{"formula": "Zn3P2 (tetragonal)", "source": "experimental", "unit cell": "a = 8.09 Å, c = 11.45 Å"}
{"formula": "TiN0.30 (P63/mmc, α, hexagonal)", "source": "experimental", "unit cell": "a = 2.974 Å, c = 4.792 Å"}
{"formula": "Fe2SnS4 (I41/a, distorted inverse spinel)", "source": "experimental", "unit cell": "a = 7.308 Å"}
{"formula": "K4Sn2Se6 (triclinic)", "source": "experimental", "unit cell": "c = 6.952 Å"}
{"formula": "LaAlO3 (cubic, cubic cell)", "source": "experimental", "unit cell": "a = 3.792 Å"}
{"formula": "Ta5Si3 (I4/mcm, tetragonal)", "source": "experimental", "unit cell": "a = 9.86 Å, c = 5.05 Å"}
{"formula": "Li2Sr6CdSn4S16 (cubic)", "source": "experimental", "unit cell": "a = 14.237 Å"}
{"formula": "Pr3Pd20Ge6 (Fm-3m, Cr23C6 type)", "source": "experimental", "unit cell": "a = 12.445 Å"}